By experiment, one obtains for Pb (Fm-3m, fcc, 296 K) an elastic constant C12 of 42.31 GPa.

By experiment, one obtains for Cu (cubic, 298 K) an elastic constant C12 of 122 GPa.

Measurements on Co (P63/mmc, hcp, 298 K) yield an elastic constant C12 of 165.1 GPa.

By experiment, one obtains for MgAl2O4 (Fd-3m, spinel, natural crystal, adiabatic, before heat treatment, 488 K) an elastic constant C12 of 163.7 GPa.